Reported measurements

When ZrV0.5Cr1.5 (Fd-3m, C15) is measured, the unit cell is a = 7.26 Å.
When GeSb2Te4 (Fm-3m, powder, metastable cubic, NaCl type, 298 K) is measured, the unit cell is a = 6.04 Å.
Researchers measured SiC (P63mc, 4H) and found that its unit cell is a = 3.08 Å, c = 10.09 Å.
When YCrO3 (orthorhombic) is measured, the unit cell is a = 5.25 Å, b = 5.52 Å, c = 7.54 Å.
Researchers measured PbAs2S4 (sartorite) and found that its unit cell is a = 19.62 Å, b = 7.89 Å, c = 4.19 Å.
Researchers measured NaTaO3 (orthorhombic perovskite, Pcmn, 298 K) and found that its unit cell is a = 5.48 Å, b = 7.8 Å, c = 5.52 Å.
Researchers measured HfSb (P213, FeSi type (B20)) and found that its unit cell is a = 5.59 Å.
Researchers measured BaS2 (YbS2 type) and found that its unit cell is a = 9.3 Å, b = 4.74 Å, c = 8.99 Å.
When CrTe is measured, the unit cell is a = 3.98 Å.
When (NPF2)3 (orthorhombic) is measured, the unit cell is a = 6.95 Å.
When LaCr3S6 (orthorhombic) is measured, the unit cell is a = 13.12 Å, b = 11.27 Å, c = 10.7 Å.
When GdBa2Cu3O7 (oxygen content not determined) is measured, the unit cell is b = 3.89 Å, c = 11.73 Å.
When GdB6 (Pm-3m, CaB6 type) is measured, the unit cell is a = 4.11 Å.
When BaTb2S4 (CaFe2O4 type) is measured, the unit cell is a = 12.16 Å, b = 14.55 Å, c = 4.06 Å.
Researchers measured CoNa(PO3)3 and found that its unit cell is a = 14.27 Å, b = 14.28 Å, c = 14.26 Å.
When K2CaFe(NO2)6 (J2_1 or related cubic structure) is measured, the unit cell is a = 10.21 Å.
When LiCu1.5Ge0.5 (Fd-3m, MgCu2 type, approximate composition) is measured, the unit cell is a = 7.06 Å.
Researchers measured Na6Pb4(SO4)6Cl2 (P63/m, apatite) and found that its unit cell is a = 9.81 Å.
Researchers measured BaNbO3 (Pm-3m, powder, perovskite, first of two samples) and found that its unit cell is a = 4.09 Å.
When LaGe2 (orthorhombic, α-GdSi2 type) is measured, the unit cell is a = 4.41 Å, b = 4.3 Å, c = 14.19 Å.
When KGd(WO4)2 (Nd-doped) is measured, the unit cell is a = 8.1 Å, b = 10.43 Å, c = 7.6 Å.
When AgGa0.8In0.2Se2 (chalcopyrite) is measured, the unit cell is a = 6.01 Å, c = 11.03 Å.
Researchers measured Sm2SnS5 (orthorhombic) and found that its unit cell is c = 3.9 Å.
When SrFe0.875Co0.125AsF (P4/nmm, ZrCuSiAs structure) is measured, the unit cell is a = 4 Å, c = 8.94 Å.
Researchers measured CdAl2S4 (tetragonal) and found that its unit cell is a = 5.56 Å.
When CrAs (MnP type) is measured, the unit cell is a = 5.65 Å, b = 3.46 Å, c = 6.21 Å.
When Ta2B (tetragonal) is measured, the unit cell is a = 5.78 Å.
When Zn0.94V0.06O (P63mc, powder, wurtzite) is measured, the unit cell is c = 5.21 Å.
When Cu(SeO2OH)2 is measured, the unit cell is a = 5.77 Å, b = 7.35 Å, c = 6.45 Å.
When LiH (Fm-3m, rock salt) is measured, the unit cell is a = 4.08 Å.
When NbSe2 (2H) is measured, the unit cell is a = 3.45 Å.
Researchers measured Fe2TiO4 (ulvöspinel) and found that its unit cell is a = 8.54 Å.